LiCl was studied experimentally, and its band gap equals 9.4 eV. As measured, Cs2MnSn3Se8 is found to have a band gap of 1.86 eV. As measured, Te (hexagonal, electrical conductivity) is found to have a band gap of 0.32 eV. HgS (cinnabar) was studied experimentally, and its band gap equals 2.0 eV. As measured, ZnS (bulk) is found to have a band gap of 3.67 eV. As measured, AlAs (indirect, 4 K) is found to have a band gap of 2.23 eV. As measured, AlP (indirect (X minimum), extrapolated to 0 K, 0 K) is found to have a band gap of 2.52 eV. GaP (F-43m, zincblende, indirect, 298 K) was studied experimentally, and its band gap equals 2.27 eV. Cu3ScS3 (P-3, trigonal, thermal gap from conductivity, conductivity) was studied experimentally, and its band gap equals 1.86 eV. SiC (R3m, 15R, exciton energy gap, 4.2 K) was studied experimentally, and its band gap equals 2.99 eV. BiCuSeO (P4/nmm, ZrSiCuAs type, indirect) was studied experimentally, and its band gap equals 0.8 eV. As measured, BaBi4Ti4O15 (powder) is found to have a band gap of 3.3 eV. SnS (polycrystal, undoped) was studied experimentally, and its band gap equals 1.21 eV. GaN (direct, 300 K) was studied experimentally, and its band gap equals 3.43 eV. As measured, Al0.32Ga0.68As (direct) is found to have a band gap of 1.9 eV. As measured, ZnGeP2 is found to have a band gap of 1.9 eV. Sb2Te3 (R-3m, tetradymite type) was studied experimentally, and its band gap equals 0.28 eV. AlN was studied experimentally, and its band gap equals 5.9 eV. As measured, CuInSe2 (I-42d, film, chalcopyrite, direct, absorption, 300 K) is found to have a band gap of 0.97 eV. As measured, C (diamond, indirect, approximate value) is found to have a band gap of 5.4 eV. SiC (R3m, 24R) was studied experimentally, and its band gap equals 2.73 eV. As measured, CdS (P63mc, wurtzite, low-temperature data where available) is found to have a band gap of 2.5 eV. Hg0.634Cd0.366Te (optical absorption, 298 K) was studied experimentally, and its band gap equals 0.4 eV. Ga0.75Al0.25As (film, direct, reflectivity, 300 K) was studied experimentally, and its band gap equals 1.81 eV. (NbSe4)10I3 (Peierls gap 2Δ of the charge-density-wave state) was studied experimentally, and its band gap equals 0.34 eV. AlAs (F-43m, zinc blende, indirect, 300 K) was studied experimentally, and its band gap equals 2.15 eV. As measured, Cu3TbS3 (P-3, trigonal, conductivity) is found to have a band gap of 1.62 eV. As measured, GaN (wurtzite, approximate, from current onsets on cleaved (1-100) surface, scanning tunnelling spectroscopy) is found to have a band gap of 3.4 eV. AlAs (indirect, Gamma-X) was studied experimentally, and its band gap equals 2.23 eV. As measured, CuInS2 is found to have a band gap of 1.57 eV. As measured, Sb2Se3 is found to have a band gap of 1.1 eV. AgI (cubic) was studied experimentally, and its band gap equals 2.8 eV.